composition	unit cell (experimental)
CaBr2 (orthorhombic, C35 type)	a = 6.55 Å, b = 6.88 Å, c = 4.34 Å
TmZn (Pm-3m, CsCl type, 298 K)	a = 3.516 Å
Al6N4O3 (12H)	c = 33.266 Å
Ti8Al22Fe3 (Pm-3m, T3, Cu3Au type, approximate composition)	a = 3.93 Å
La0.79Ca0.21MnO3 (polycrystal, pseudocubic monoclinic subcell, slow-cooled in air, Mn valence 3.266)	a = 3.888 Å, b = 3.885 Å, c = 3.877 Å
Ti2Ga (NiAs type)	a = 4.51 Å
Co (Fm-3m, α (fcc), above 422 °C)	a = 3.545 Å
K2Mn2(SO4)3 (phase II, orthorhombic, 188.15 K)	a = 10.082 Å, b = 10.103 Å, c = 10.039 Å
TiO2 (I41/amd, powder, anatase, Tb-doped, mixed with rutile)	a = 3.783 Å, c = 9.522 Å
Ca(OH)Cl (P63mc, powder, E03 type)	a = 3.84 Å
AgBr	a = 5.76 Å
Fe (α, bcc, 293 K)	a = 2.86 Å